Measured properties

As measured, Ti (298 K) is found to have a longitudinal speed of sound of 5.99 km/s.
Fe (cubic, 0 K) was studied experimentally, and its longitudinal speed of sound equals 5.936 km/s.
As measured, Mo (Im-3m, bcc, at 2.25 MHz) is found to have a longitudinal speed of sound of 6.37 km/s.
As measured, SiO2 (P42/mnm, stishovite, isotropic average from elastic moduli, 298 K) is found to have a longitudinal speed of sound of 11.7 km/s.
As measured, RbF (Fm-3m, rock salt, Hill average of single-crystal constants, 295 K) is found to have a longitudinal speed of sound of 3.416 km/s.
As measured, Si (Fd-3m, diamond, along [100]) is found to have a longitudinal speed of sound of 8.43 km/s.
YB66 (Fm-3c, at 10 MHz, along [100], 300 K) was studied experimentally, and its longitudinal speed of sound equals 12.1 km/s.
CdTiO3 (R-3, polycrystal, ilmenite structure) was studied experimentally, and its longitudinal speed of sound equals 6.49 km/s.
Na0.44Ca0.56Al1.56Si2.44O8 (plagioclase, along [110]) was studied experimentally, and its longitudinal speed of sound equals 7.1 km/s.
Ni2SiO4 (olivine, Hill average of single-crystal constants, 298 K) was studied experimentally, and its longitudinal speed of sound equals 7.445 km/s.
CdTe (cubic, along [110], 293 K) was studied experimentally, and its longitudinal speed of sound equals 3.34 km/s.
As measured, Er0.8Pr0.2Ba2Cu3O6.9 (ceramic, 123, corrected for porosity, at 10 MHz, 80 K) is found to have a longitudinal speed of sound of 4.66 km/s.
LiH (polycrystal, 7Li isotope, 298 K) was studied experimentally, and its longitudinal speed of sound equals 10.05 km/s.
As measured, SiO2 (quartz, bulk (plate) velocity, X-cut, along a) is found to have a longitudinal speed of sound of 5.72 km/s.
As measured, MgSiO3 (orthorhombic perovskite, direction given as direction cosines to a, b, c, along [-0.0542 -0.8732 0.4843], 298 K) is found to have a longitudinal speed of sound of 11.32 km/s.
As measured, ZnTe (cubic, along [110]) is found to have a longitudinal speed of sound of 3.87 km/s.
SnO2 (cassiterite) was studied experimentally, and its longitudinal speed of sound equals 6.95 km/s.
Nb (Im-3m, polycrystal, bcc, textured, <110> along BD) was studied experimentally, and its longitudinal speed of sound equals 5.033 km/s.
As measured, TeO2 (tetragonal, along [110]) is found to have a longitudinal speed of sound of 4.21 km/s.
As measured, MnF2 (along [100], 4.2 K) is found to have a longitudinal speed of sound of 5.2 km/s.
CoF2 (P42/mnm, polycrystal, rutile) was studied experimentally, and its longitudinal speed of sound equals 5.44 km/s.
As measured, FeAl2O4 (Fd-3m, spinel, along [001]) is found to have a longitudinal speed of sound of 7.883 km/s.
KCl (along [100], 293 K) was studied experimentally, and its longitudinal speed of sound equals 4.48 km/s.
Mo (quasi-isotropic, 298 K) was studied experimentally, and its longitudinal speed of sound equals 6.451 km/s.
Fe2SiO4 (isotropic average, from elastic constants, 500 K) was studied experimentally, and its longitudinal speed of sound equals 6.74 km/s.
As measured, Na2CoGeO4 (along a) is found to have a longitudinal speed of sound of 5.54 km/s.
As measured, Al2Si2O5(OH)4 (kaolinite) is found to have a longitudinal speed of sound of 5.51 km/s.
As measured, CdTe (along [100], 293 K) is found to have a longitudinal speed of sound of 3.02 km/s.
As measured, Zr0.92Y0.16O2.08 (Fm-3m, fluorite, Hill average of single-crystal elastic constants, 273 K) is found to have a longitudinal speed of sound of 7.132 km/s.
Mg2SiO4 (forsterite, synthetic specimen) was studied experimentally, and its longitudinal speed of sound equals 8.53 km/s.
As measured, Ba8Al15Si31 (sample B, density 3.296 g/cm3, 298 K) is found to have a longitudinal speed of sound of 6.18 km/s.
As measured, CdTe (cubic, along [100], 293 K) is found to have a longitudinal speed of sound of 3.02 km/s.